As measured, VOMoO4 (direct allowed extrapolation, lower of two edges, photoacoustic spectroscopy) is found to have an optical gap of 0.9 eV.

As measured, Cu2O (UV-VIS spectra) is found to have an optical gap of 2.23 eV.

Cu2S (γ (chalcocite), indirect, converted from CdS, transmission and reflection, along b) was studied experimentally, and its optical gap equals 1.09 eV.

In0.73Ga0.27As0.64P0.36 (film, direct, epitaxial on InP, square-root absorption fit, optical absorption) was studied experimentally, and its optical gap equals 0.94 eV.